Laboratory data

Ba0.6Sr0.4TiO3 (film, at 790 nm) by measurement -> refractive index 2.2
GaAs0.875P0.125 (polycrystal, at 2070 nm, Se- or Te-doped, n~1e18 cm-3, 87 K) by measurement -> refractive index 3.22
SiO2 (amorphous, film) by measurement -> refractive index 1.47
BaF2 (at 404.656 nm, 298 K) by measurement -> refractive index 1.4844
Na4SnBe2Si6O16(OH)4 (at 589 nm, sorensenite, Nakalaq sample, middle principal value) by measurement -> refractive index 1.585
FeCO3 (R-3c, at 589 nm, siderite, natural crystal, about 1% MnO, along c) by measurement -> refractive index 1.6331
Ag (at 590 nm) by measurement -> refractive index 0.121
ZnS (P63mc, at 671 nm, wurtzite, artificial crystals, in the basal plane) by measurement -> refractive index 2.33
FeSO4(H2O) (at 589 nm, least principal value) by measurement -> refractive index 1.591
KSc(SO4)2 (at 589 nm, crystals regarded as uniaxial positive, in the basal plane) by measurement -> refractive index 1.528
AlO(OH) (at 589 nm, boehmite, single listed index) by measurement -> refractive index 1.65
Si (film, approximate, at midpoint of transparency range) by measurement -> refractive index 3.5